Laboratory data

As measured, Ge (intrinsic diffusion, close to melting point, for Ge) is found to have a diffusion coefficient of 6e-12 cm²/s.
As measured, Ti (polycrystal, α, for Ni, 971 K) is found to have a diffusion coefficient of 1.8e-09 cm²/s.
As measured, Fe0.99Ni0.01 (α, chemical interdiffusion, for Ni, 973 K) is found to have a diffusion coefficient of 2.9e-14 cm²/s.
As measured, SiO2 (amorphous, for Na, 1273 K) is found to have a diffusion coefficient of 5.2e-05 cm²/s.
Y (α, at 90% of melting temperature, for C) was studied experimentally, and its diffusion coefficient equals 2e-05 cm²/s.
CdS (approximate, for Na, 1073 K) was studied experimentally, and its diffusion coefficient equals 3e-07 cm²/s.
As measured, LaMnO3 (tracer diffusion coefficient D*, for O, 1170 K) is found to have a diffusion coefficient of 2e-13 cm²/s.
LiF (from MgF2 film, annealed in air, for Mg, 1073 K) was studied experimentally, and its diffusion coefficient equals 4e-10 cm²/s.
As measured, LiNbO3 (chemical diffusion of Li2O, out-diffusion, as-grown near-congruent crystal, for Li, 1373 K) is found to have a diffusion coefficient of 4e-08 cm²/s.
As measured, K0.0067Na0.9933 (polycrystal, for Na, 273 K) is found to have a diffusion coefficient of 1.9e-09 cm²/s.
As measured, Cr2O3 (for O, 1988 K) is found to have a diffusion coefficient of 6e-11 cm²/s.
Fe (Fm-3m, γ (fcc), for B, 1373 K) was studied experimentally, and its diffusion coefficient equals 6.1e-07 cm²/s.